## ZnFe2O4 (Fd-3m, film, cubic spinel, as-sputtered in 27 mTorr O2, nanocrystalline, cation-disordered, 298 K)
Measured results
saturation magnetisation: 0.289 T